Reported measurements

Researchers measured Ta (at 400 nm, polished surface, 293 K) and found that its reflectance is 29 %.
When Ag2Se (at 650 nm, naumannite, orthorhombic) is measured, the reflectance is 31 %.
Researchers measured Pb2Ag3Sb3S8 (P21/c, at 400 nm, diaphorite, R1, polished section of natural mineral) and found that its reflectance is 41 %.
Researchers measured Cu5Te3 (at 640 nm, weissite, R1, lower of the bireflectance pair) and found that its reflectance is 29 %.
When Tl3AsS3 (R3m, at 470 nm, ellisite) is measured, the reflectance is 32 %.
When CaWO4 (at 22500 nm, scheelite, polished surface) is measured, the reflectance is 36 %.
Researchers measured MgFe2O4 (magnesioferrite, rounded value) and found that its reflectance is 18 %.
Researchers measured As (R-3m, at 640 nm, native arsenic, A7 rhombohedral, R2, higher of two polarised values) and found that its reflectance is 53 %.